Values from experiment

[lab-measured] Mn70Ga30 (I4/mmm, film, D0_22, epitaxial film): saturation magnetisation = 0.314 T
[lab-measured] Y3Ga0.4Fe4.6O12 (Ia-3d, garnet, 293 K): saturation magnetisation = 0.115 T
[lab-measured] Fe0.66Co0.34 (35 wt% Co, 298 K): saturation magnetisation = 2.45 T
[lab-measured] Fe0.739Si0.164Al0.097 (along [100]): saturation magnetisation = 1.18 T
[lab-measured] Ba3Co2Fe24O41 (ferroxplana, 298 K): saturation magnetisation = 0.339 T
[lab-measured] Fe (commercial purity, approximate saturation induction): saturation magnetisation = 2.17 T
[lab-measured] Ni (298 K): saturation magnetisation = 0.613 T
[lab-measured] Ni (99+% purity): saturation magnetisation = 0.61 T
[lab-measured] Fe0.980Si0.020: saturation magnetisation = 2.1 T
[lab-measured] Mn0.2Mg0.8Fe2O4 (ceramic, sintered, density 4.61 g/cm3): saturation magnetisation = 0.246 T
[lab-measured] Fe (saturation induction, 99.9% pure): saturation magnetisation = 2.16 T
[lab-measured] CrO2 (powder, approximate saturation induction, acicular recording particles): saturation magnetisation = 0.6 T